Laboratory data

Researchers measured Sn (3d5/2, metallic Sn, for Sn) and found that its core-level binding energy is 485 eV.
Researchers measured Pr (5s, for Pr) and found that its core-level binding energy is 38 eV.
Researchers measured MoO2 (O 1s, average of database entries, for O) and found that its core-level binding energy is 530.5 eV.
Researchers measured Ca (3p1/2, for Ca) and found that its core-level binding energy is 26.5 eV.
Researchers measured Pt (4d3/2, for Pt) and found that its core-level binding energy is 332 eV.
When Nd (4s1/2, for Nd) is measured, the core-level binding energy is 321 eV.
Researchers measured NaCl (2s, on free-atom (vacuum level) scale, for Cl) and found that its core-level binding energy is 275 eV.
Researchers measured CsCl (4s1/2, for Cs) and found that its core-level binding energy is 229.3 eV.
Researchers measured Cs (3d5/2, for Cs) and found that its core-level binding energy is 726 eV.
When HgCl2 (4f7/2, ref Au 4f7/2 84.0 eV, for Hg) is measured, the core-level binding energy is 101.5 eV.
Researchers measured Sn (N2,3 (4p), for Sn) and found that its core-level binding energy is 89 eV.
Researchers measured Ag (film, 3d5/2, for Ag, 298 K) and found that its core-level binding energy is 368.33 eV.
When Hg(IO3)2 (Hg 5d, first signal, ionization energy corrected for charging, for Hg) is measured, the core-level binding energy is 14.1 eV.
When Eu2O3 (5p, for Eu) is measured, the core-level binding energy is 22 eV.
When Bi2Se3 (film, rhombohedral, 4f5/2, for Bi) is measured, the core-level binding energy is 163.2 eV.
Researchers measured Sm2SrAl2O7 (powder, 2p, for Al) and found that its core-level binding energy is 73.03 eV.